Experimental results

Measurements on Ba0.4Na0.2NbO3 (orthorhombic mm2) yield a piezoelectric coefficient e24 of 3 C/m².